[measured] Sn0.95In0.05 (mean free path 35.8 nm): superconducting temperature = 3.68 K
[measured] C0.66Th0.13Y0.21 (Pu2C3 type): superconducting temperature = 17 K
[measured] Yb1.2Mo6Se8 (Chevrel): superconducting temperature = 5.8 K
[measured] LaFe4P12 (filled skutterudite): superconducting temperature = 4 K